Experimental results

compound	unit cell (experimental)
Ca(UO2)2(PO4)2(H2O)10.5 (H5_9)	a = 7 Å, c = 20.67 Å